Measured properties

SiC (F-43m, polycrystal, 3C, CVD, commercial PureSiC grade, 298 K) by measurement -> density 3.21 g/cm³
Pb10(GeO4)3(SO4)3F2 (hexagonal, directly measured) by measurement -> density 7.17 g/cm³
CsBa2I5 (Eu- or Yb-doped) by measurement -> density 4.9 g/cm³
Pd7P3 (R3, rhombohedral, X-ray density) by measurement -> density 9.53 g/cm³
Al3Ba10Ge7 (P63/mcm) by measurement -> density 4.77 g/cm³
Si (Fd-3m, diamond, 298 K) by measurement -> density 2.328 g/cm³
Nb0.4Re0.6 (I-43m, α-Mn type) by measurement -> density 15.3 g/cm³
U (theoretical density) by measurement -> density 19.07 g/cm³
SnO2 (cassiterite) by measurement -> density 7.02 g/cm³
LiAlSi2O6 (β-spodumene) by measurement -> density 2.406 g/cm³
Ag2S (acanthite, specific gravity of mineral) by measurement -> density 7.18 g/cm³
Au (native gold) by measurement -> density 19.3 g/cm³